Values from experiment

## KAlSi3O8 (orthoclase, yellow variety)
Experimental results
density: 2.56 g/cm³

## RhGe1.5S1.5 (skutterudite-type, 298 K)
Experimental results
density: 6.09 g/cm³

## CaMg0.4Fe0.6Si2O6 (hedenbergite)
Experimental results
density: 3.42 g/cm³

## Zr
Experimental results
density: 6.54 g/cm³

## PdBr2 (P21/c, monoclinic P2_1/c)
Experimental results
density: 5.35 g/cm³

## Rb2ZrCl6 (298 K)
Experimental results
density: 2.94 g/cm³

## NiO (Fm-3m, bunsenite)
Experimental results
density: 6.898 g/cm³

## TlI (specific gravity)
Experimental results
density: 7.09 g/cm³